TlI (α, 298 K) | experimental | heat capacity 12.556 cal/(mol K)